Laboratory data

[experimental] PbTiO3: melting point = 1281 °C
[experimental] ZrN (Fm-3m, B1): melting point = 2982 °C
[experimental] SiO2 (high cristobalite): melting point = 1710 °C
[experimental] P (violet): melting point = 590 °C
[experimental] Al2O3 (R-3c, α (corundum), lightly Ti-doped (Ti:sapphire)): melting point = 2050 °C
[experimental] Cu2FeSnS4 (congruent): melting point = 860 °C
[experimental] SrTm2S4 (orthorhombic): melting point = 1780 °C
[experimental] ZrC (fcc): melting point = 3400 °C
[experimental] MnS (alabandite): melting point = 1610 °C
[experimental] CuCl2: melting point = 598 °C
[experimental] Al6Si2O13 (Pbam, mullite, congruent; melting behaviour disputed): melting point = 1890 °C
[experimental] Pt0.798Ir0.202: melting point = 1815 °C
[experimental] Zr: melting point = 1885 °C
[experimental] CoAl2O4 (spinel): melting point = 1955 °C
[experimental] KNp2(PO4)3 (NZP type (β), rhombohedral): melting point = 1650 °C
[experimental] K2TaF7 (monoclinic): melting point = 760 °C
[experimental] KHf2F9: melting point = 628 °C
[experimental] PbWO4 (tetragonal): melting point = 1123 °C
[experimental] Tm: melting point = 1550 °C
[experimental] As (at 36 atm, sublimes at 1 atm): melting point = 814 °C
[experimental] Pt0.552Rh0.448: melting point = 1933 °C
[experimental] Sb: melting point = 632 °C
[experimental] TlSn2I5 (congruent): melting point = 314 °C
[experimental] PaBr5: melting point = 317 °C
[experimental] CuPrSe2 (incongruent, peritectic): melting point = 1140 °C
[experimental] MgSiO3 (protoenstatite, incongruent, to forsterite + melt): melting point = 1557 °C
[experimental] RhSb3 (Im-3, skutterudite, incongruent (peritectic temperature)): melting point = 900 °C
[experimental] Rh0.392Ni0.608: melting point = 1512 °C
[experimental] NbF5 (monoclinic): melting point = 79 °C
[experimental] Sm2Si2O7: melting point = 1777 °C
[experimental] ZrBr4 (sublimes at 1 atm, melts under pressure): melting point = 450 °C
[experimental] K2CrCl4: melting point = 478 °C